Values from experiment

When NaBi(MoO4)2 (I41/a, scheelite type) is measured, the elastic constant C66 is 35.76 GPa.

Researchers measured Al2O3 (trigonal) and found that its elastic constant C66 is 167 GPa.

When In (bct, 300 K) is measured, the elastic constant C66 is 11.9 GPa.

Researchers measured Sn (white tin, tetragonal, 288 K) and found that its elastic constant C66 is 23.36 GPa.

When KNbO3 (orthorhombic perovskite, polar axis c, 295 K) is measured, the elastic constant C66 is 95.5 GPa.

When KH2PO4 (I-42d, constant electric field, 298 K) is measured, the elastic constant C66 is 6.4 GPa.

When ZnO is measured, the elastic constant C66 is 44.29 GPa.

When NH3SO3 (orthorhombic, 293 K) is measured, the elastic constant C66 is 16.78 GPa.

When Be3Al2Si6O18 (beryl) is measured, the elastic constant C66 is 86.6 GPa.

When Zn4Si2O7(OH)2(H2O) (hemimorphite, 298 K) is measured, the elastic constant C66 is 25.5 GPa.

Researchers measured SiO2 (quartz, trigonal) and found that its elastic constant C66 is 39.9 GPa.

When NaAlSi3O8 (albite, treated as monoclinic, 298 K) is measured, the elastic constant C66 is 32 GPa.

When Fe2SiO4 (fayalite (olivine), adiabatic, recommended values, 298 K) is measured, the elastic constant C66 is 57 GPa.

When CdGeAs2 (tetragonal, 298 K) is measured, the elastic constant C66 is 40.8 GPa.

Researchers measured Mg (P63/mmc, hcp, 298 K) and found that its elastic constant C66 is 16.9 GPa.

Researchers measured PbTiO3 and found that its elastic constant C66 is 104 GPa.

When CaSO4 (anhydrite, 298 K) is measured, the elastic constant C66 is 9.3 GPa.

Researchers measured Al2SiO4F2 (topaz) and found that its elastic constant C66 is 131 GPa.

When CaMgSi2O6 (diopside) is measured, the elastic constant C66 is 70.5 GPa.

When Sn (white, 300 K) is measured, the elastic constant C66 is 24 GPa.

When YLiF4 is measured, the elastic constant C66 is 17.7 GPa.

Researchers measured Mg1.8Fe0.2SiO4 (olivine, isothermal, 298 K) and found that its elastic constant C66 is 78.3 GPa.

Researchers measured Re (P63/mmc, hcp, 298 K) and found that its elastic constant C66 is 171.4 GPa.

Researchers measured ZnO (Li-doped, high resistivity, 800 C annealed) and found that its elastic constant C66 is 44.5 GPa.

When Mn2SiO4 (400 K) is measured, the elastic constant C66 is 56.4 GPa.

When Fe2SiO4 (fayalite (olivine), adiabatic, recommended from several dynamic techniques, 298 K) is measured, the elastic constant C66 is 57 GPa.

Researchers measured CoSO4(H2O)7 (monoclinic, monoclinic, unique axis along z) and found that its elastic constant C66 is 5.8 GPa.

When In is measured, the elastic constant C66 is 12.1 GPa.

When Al71Ni16Co13 (decagonal quasicrystal (S1-type superstructure)) is measured, the elastic constant C66 is 88.45 GPa.

Researchers measured TeO2 (paratellurite) and found that its elastic constant C66 is 66.3 GPa.

Researchers measured Mg1.854Fe0.144SiO4 (olivine) and found that its elastic constant C66 is 79 GPa.

When SiO2 (quartz, 293 K) is measured, the elastic constant C66 is 39.8 GPa.